Laboratory data

composition, source, superconducting temperature [K]
"Hg0.8Tl0.2Ba2CaCu2O6 (ceramic, zero resistance, as-synthesized)", lab-measured, 111
Cr0.80Os0.20, lab-measured, 2.5
ZrN, lab-measured, 9
"YBa2Cu3O7 (orthorhombic, before irradiation)", lab-measured, 91
"Bi2Sr2CaCu2O8 (polycrystal, before Li intercalation)", lab-measured, 74
"LuC2 (I4/mmm, CaC2 type)", lab-measured, 3.3
"HfMo2 (hP24 (Ni2Mg type, printed Ni2Mn))", lab-measured, 0.05
Nb3Rh, lab-measured, 2.5
"Sn (I41/amd, β)", lab-measured, 3.72
In (bulk), lab-measured, 3.41
"RuSr2Gd1.4Ce0.6Cu2O10 (I4/mmm, polycrystal, Ru-1222, onset, oxygen-deficient O10-δ, nominal Ce content)", lab-measured, 59
"SrPd1.8Ni0.2Ge2 (I4/mmm, polycrystal, ThCr2Si2 type, nominal Ni fraction x about 0.1)", lab-measured, 3.2
ErRh4B4 (superconductivity suppressed below 0.9 K by ferromagnetic order), lab-measured, 8.5
"V3Si (Pm-3n, A15)", lab-measured, 17
"Sr2Ca3Cu4O10 (I4/mmm, maximum Tc)", lab-measured, 70
AuPb2 (film), lab-measured, 4.3